Laboratory data

According to lab measurements, Hg2Ba2CaCu2O8 (Hg-2212, highest reported, ideal formula) has a superconducting temperature of 44 K. In the laboratory, V3Ga0.5Sn0.5 (Pm-3n, beta-W, approximate) shows a superconducting temperature of 6 K. According to lab measurements, Bi2Sr2Ca2Cu3O10 (film, high-Tc phase (2223), zero resistance, as-deposited film, estimated Bi content 1.99, oxygen content not determined) has a superconducting temperature of 76.4 K. In the laboratory, OsW2 shows a superconducting temperature of 3.81 K.